In the laboratory, KCl (at either 0 C or 20 C, 273 to 293 K) shows a thermal conductivity of 7.11 W/(m K).

According to lab measurements, Cd (173 K) has a thermal conductivity of 100.3 W/(m K).

According to lab measurements, Pb (Fm-3m, fcc, 273 K) has a thermal conductivity of 34.7 W/(m K).

In the laboratory, K (solid state, 298 K) shows a thermal conductivity of 104 W/(m K).

In the laboratory, Pt0.44Rh0.56 (1500 K) shows a thermal conductivity of 76 W/(m K).

According to lab measurements, Al2O3 (R-3c, ceramic, corundum, 99.5 wt% alumina, commercial substrate) has a thermal conductivity of 29.4 W/(m K).

In the laboratory, Ti2AlC (1300 K) shows a thermal conductivity of 36 W/(m K).

According to lab measurements, V (400 K) has a thermal conductivity of 31.3 W/(m K).

In the laboratory, Ni (99.87% pure, 1073 K) shows a thermal conductivity of 71.1 W/(m K).

In the laboratory, C (monolayer, graphene, exfoliated, supported on SiO2 substrate, approximate, in the basal plane) shows a thermal conductivity of 600 W/(m K).

According to lab measurements, NbC (273 K) has a thermal conductivity of 18.4 W/(m K).

According to lab measurements, Ge (isotopically enriched 70Ge (99.99%), peak value, boundary-limited, 16.5 K) has a thermal conductivity of 10500 W/(m K).

According to lab measurements, Gd2Zr2O7 (1273 K) has a thermal conductivity of 1.1 W/(m K).

According to lab measurements, HfC has a thermal conductivity of 30 W/(m K).

In the laboratory, Cr (173 K) shows a thermal conductivity of 123.6 W/(m K).

According to lab measurements, Al2SiO5 (ceramic, sillimanite, 1573 K) has a thermal conductivity of 2 W/(m K).